Values from experiment

According to lab measurements, Tm4Th5S16 (monoclinic, B-centred cell) has a unit cell of a = 15.94 Å, b = 10.17 Å, c = 13.28 Å.

In the laboratory, Y2Co3Ga9 shows a unit cell of a = 12.718 Å, b = 7.383 Å, c = 9.431 Å.

In the laboratory, Ni3Sn4 (powder, Ni3Sn4 type) shows a unit cell of a = 12.444 Å.

According to lab measurements, CuTmSe2 (P-3, trigonal) has a unit cell of a = 4.033 Å, c = 6.44 Å.

In the laboratory, Yb (Fm-3m, fcc, 293 K) shows a unit cell of a = 5.481 Å.

In the laboratory, Tl1.83Ba2CuO6 (I4/mmm, tetragonal Tl-2201, oxygen content 6+delta; annealed in 3 atm O2) shows a unit cell of a = 3.851 Å, c = 23.12 Å.

In the laboratory, V2C (α, orthorhombic) shows a unit cell of c = 5.037 Å.

According to lab measurements, YAlO3 (Pnma setting) has a unit cell of a = 5.33 Å, b = 7.375 Å, c = 5.18 Å.